{"formula": "GaAs (split-off, band-edge density-of-states, low-temperature limit, 0 K)", "source": "experimental", "hole mass [m_e]": 0.154}
{"formula": "Ge (density-of-states, heavy holes)", "source": "experimental", "hole mass [m_e]": 0.347}
{"formula": "Si (approximate scalar mass, heavy holes)", "source": "experimental", "hole mass [m_e]": 0.5}
{"formula": "Sb2Te2.9Se0.1 (8.2e+19 carriers per cm³, density-of-states, first valence band extremum (md1), p-type, 100 K)", "source": "experimental", "hole mass [m_e]": 0.5}